[measured] Pb5(AsO4)3Cl (mimetesite): birefringence = 0.015
[measured] KFe3(OH)6(SO4)2 (at 589 nm, jarosite): birefringence = 0.1